composition, source, refractive index
CaF2 (at 190 nm), measured, 1.5
"Fe (film, at 431 nm, electrolytically deposited)", measured, 2
"Si (amorphous, film, hydrogenated, 8% H2)", measured, 3.6
"ThSiO4 (at 589 nm, huttonite, middle principal value)", measured, 1.9
"LiNbO3 (at 632.8 nm, Li-deficient, in the basal plane)", measured, 2.3
"Ca9(SiO4)4(OH)2 (at 589 nm, greatest principal value)", measured, 1.6
"CaMgSi2O6 (C2/c, at 486.1 nm, diopside, natural crystal from Ala, not iron-free, least principal value)", measured, 1.7
"YB(OH)4CO3 (Pbca, at 589 nm, moydite-(Y), least principal value)", measured, 1.6
"Y3Al5O12 (Ia-3d, at 1060 nm, doped with about 1 at.% Nd, 300 K)", measured, 1.8
"Cr (at 632.8 nm, bulk)", measured, 3.4
"Al2(SO4)2(OH)2(H2O)9 (at 589 nm, lapparentite, natural, minor Na and Mg, middle principal value)", measured, 1.5
"Zn3(PO4)2(H2O)4 (at 589 nm, least principal value)", measured, 1.6
KBr (at 300 nm), measured, 1.6
"K2Hg(SCN)4 (at 589 nm, least principal value)", measured, 1.6
"NH4NO3 (at 589 nm, solid, greatest principal value, 298 K)", measured, 1.6
"PbWO4 (I41/a, at 589 nm, scheelite (beta, stolzite), along c)", measured, 2.1
"Al2O3 (R-3c, at 5580 nm, sapphire)", measured, 1.6
"K3Li2Nb5O15 (film, at 632.8 nm, single-crystal sputtered film, in the basal plane)", measured, 2.3
"SrAl2Si2O8 (at 589 nm, synthetic fibres, feldspar structure uncertain, middle principal value)", measured, 1.6
"Na2Fe(SO4)2(H2O)4 (at 589 nm, greatest principal value)", measured, 1.5
"K3Li2Nb5O15 (at 633 nm, tetragonal tungsten bronze, along c, 298 K)", measured, 2.2
"Ca2Zn4Fe8(PO4)9(OH)9(H2O)16 (at 589 nm, jungite, greatest principal value)", measured, 1.7
"Cu2Al2(AsO4)2(OH)4(H2O) (at 589 nm, luetheite, greatest principal value)", measured, 1.8
"CsH2AsO4 (at 1064 nm, in the basal plane, 293 K)", measured, 1.6
"(NH4)2Mg(CrO4)2(H2O)6 (at 589 nm, monoclinic, greatest principal value)", measured, 1.7
Ir (at 1550 nm), measured, 3.1
"CaAl12O19 (at 589 nm, hexagonal, along c)", measured, 1.8
"Fe3(PO4)2(H2O)8 (at 589 nm, vivianite, middle principal value)", measured, 1.6
"Be4Si2O7(OH)2 (at 589 nm, bertrandite, middle principal value)", measured, 1.6
"LiAlSi2O6 (at 589 nm, uniaxial form, in the basal plane)", measured, 1.5
"LiNbO3 (ordinary index, in the basal plane)", measured, 2.3
"SrSO4 (Pnma, at 589 nm, celestite)", measured, 1.6